AlN (P63mc, wurtzite, bond along c axis, for Al-N, along c) by measurement -> bond length 1.917 Å
Np (Pnma, α, for Np-Np, 293 K) by measurement -> bond length 2.599 Å
Sn (Fd-3m, α, diamond type, for Sn-Sn) by measurement -> bond length 2.811 Å
Ag2CrO4 (Pnma, one of three listed Cr-O distances, for Cr-O) by measurement -> bond length 1.69 Å